Experimental results

Experiment gives FeCO3 a Néel temperature of 35 K. Experiments find that CaFe2As2 has a Néel temperature of 170 K. Experiments find that Nb2Co4O9 has a Néel temperature of 30 K. Experiment gives ErFeO3 (approximate value) a Néel temperature of 600 K. Experiment gives SmNiSi2 (Cmcm, CeNiSi2 type) a Néel temperature of 9.8 K. Experiment gives K2MnF4 a Néel temperature of 42.1 K. Experiments find that FeTe (T (tetragonal), 2D thin layers) has a Néel temperature of 70 K. Experiment gives KFeF3 (cubic perovskite-related) a Néel temperature of 115 K. Experiment gives FeSiO3 (Pbca, orthopyroxene) a Néel temperature of 37 K. Experiments find that (NH3)K2RbC60 (powder) has a Néel temperature of 67 K. Experiment gives PrBa2Cu2NbO8 (Pr sublattice, for Pr) a Néel temperature of 12.65 K. Experiment gives MnS (Fm-3m, α (NaCl type)) a Néel temperature of 149.5 K. Experiments find that CrAs (helimagnetic transition, approximate) has a Néel temperature of 265 K. Experiment gives USb (Fm-3m, NaCl type) a Néel temperature of 212.2 K. Experiments find that SrMnO3 (Pm-3m, cubic perovskite, G-type, approximate) has a Néel temperature of 240 K. Experiments find that Mn2As has a Néel temperature of 580 K. Experiment gives FeTe (approximate, first-order with monoclinic distortion) a Néel temperature of 70 K. Experiment gives HoCo2Si2 (I4/mmm) a Néel temperature of 11.2 K. Experiments find that CeAl2 (Fd-3m, MgCu2 type) has a Néel temperature of 3.85 K. Experiment gives PrCrO3 a Néel temperature of 237 K. Experiment gives ErAl3 (Pm-3m, β) a Néel temperature of 5 K. Experiment gives Er (P63/mmc, cph, incommensurate) a Néel temperature of 85 K. Experiment gives Nd (dhcp, hexagonal sites order, modulated structure) a Néel temperature of 19 K. Experiments find that YBa2Cu3O6.38 has a Néel temperature of 150 K. Experiments find that Rh2MnAl (Fm-3m, L2_1 Heusler) has a Néel temperature of 26 K. Experiment gives CsMnBr3 a Néel temperature of 8.3 K. Experiment gives ZnCr2Se4 a Néel temperature of 22 K. Experiment gives EuPt2Ge2 a Néel temperature of 12 K. Experiment gives TmCoSi2 (Cmcm, CeNiSi2 type) a Néel temperature of 2.5 K. Experiments find that YbCrO3 (orthorhombic perovskite) has a Néel temperature of 118 K. Experiment gives MnGa2O4 (cubic spinel) a Néel temperature of 33 K. Experiments find that NiCrO3 (R-3c, powder, corundum, approximate, suggested ordering, possibly canted) has a Néel temperature of 250 K.